## NiTiO3 (R-3, ilmenite, ferromagnetic layers stacked antiferromagnetically)
Lab-measured results
magnetic order: antiferromagnetic

## Er2O2SO4 (orthorhombic)
Lab-measured results
magnetic order: antiferromagnetic

## CeRuGeH (P4/nmm, ZrCuSiAs type)
Lab-measured results
magnetic order: antiferromagnetic

## La0.67Ca0.33MnO3 (perovskite, bulk)
Lab-measured results
magnetic order: ferromagnetic

## ErCu6Al6 (I4/mmm, ThMn12 type)
Lab-measured results
magnetic order: antiferromagnetic

## Cu2MnAl (Heusler, atomically ordered)
Lab-measured results
magnetic order: ferromagnetic

## CeCuSi (P6/mmm, AlB2 type)
Lab-measured results
magnetic order: ferromagnetic

## Bi0.9Pb0.1Fe0.9Ti0.1O3 (R3c, rhombohedral perovskite, G-type)
Lab-measured results
magnetic order: antiferromagnetic